Experimental results

Measurements on Yb2SiO5 yield a Young's modulus of 149 GPa. By experiment, one obtains for C (polycrystal, graphite) a Young's modulus of 6.9 GPa. Measurements on B4C (approximate value) yield a Young's modulus of 450 GPa. Measurements on ZrB2 (ceramic, hot-pressed, transverse direction, some anisotropy, 298 K) yield a Young's modulus of 500 GPa. Measurements on Ti2SC yield a Young's modulus of 290 GPa. Measurements on Si3N4 (ceramic, hot pressed, typical value, 1673 K) yield a Young's modulus of 175 GPa. Measurements on Ti (hcp) yield a Young's modulus of 115 GPa. Measurements on ZrO2 (298 K) yield a Young's modulus of 190 GPa. By experiment, one obtains for NbBe12 (tetragonal, 1533 K) a Young's modulus of 172 GPa. Measurements on SiC (ceramic, sintered, Kyocera SC-201, 298 K) yield a Young's modulus of 417 GPa. Measurements on Ti (typical value) yield a Young's modulus of 120 GPa. Measurements on Au yield a Young's modulus of 79.3 GPa. By experiment, one obtains for Zr (tempered at 650 F) a Young's modulus of 96.5 GPa. By experiment, one obtains for Al (99.5% purity, annealed) a Young's modulus of 67 GPa. Measurements on Be (873 K) yield a Young's modulus of 290 GPa. By experiment, one obtains for SiO2 (amorphous, fused silica, Corning 7940, 298 K) a Young's modulus of 73 GPa. By experiment, one obtains for Au (annealed, 298 K) a Young's modulus of 82.7 GPa. By experiment, one obtains for Cs (298 K) a Young's modulus of 1.75 GPa. By experiment, one obtains for Te a Young's modulus of 41.4 GPa. By experiment, one obtains for Pd (in tension) a Young's modulus of 124 GPa. Measurements on Si3N4 (ceramic, extrapolated to zero porosity, 298 K) yield a Young's modulus of 276 GPa. Measurements on W (polycrystal, annealed) yield a Young's modulus of 412 GPa. Measurements on La (hexagonal) yield a Young's modulus of 38 GPa. By experiment, one obtains for AuSn (P63/mmc, polycrystal, δ) a Young's modulus of 71 GPa. Measurements on C (amorphous, film, tetrahedral amorphous carbon, approximate, filtered cathodic vacuum arc film, over 80% sp3) yield a Young's modulus of 500 GPa. By experiment, one obtains for SiO2 (amorphous, fused silica, flame fused quartz, Type II) a Young's modulus of 72.5 GPa. By experiment, one obtains for MgO (polycrystal, random orientation) a Young's modulus of 310 GPa. Measurements on C (graphite, along a) yield a Young's modulus of 1020 GPa. By experiment, one obtains for Al2O3 (polycrystal, sapphire, 293 K) a Young's modulus of 440 GPa. Measurements on MgO (ceramic, typical sintered ceramic) yield a Young's modulus of 276 GPa. Measurements on Pt0.899Ir0.101 (1073 K) yield a Young's modulus of 170.7 GPa. Measurements on (ZrO2)0.97(Y2O3)0.03 (ceramic, tetragonal, coated starting powder) yield a Young's modulus of 185 GPa.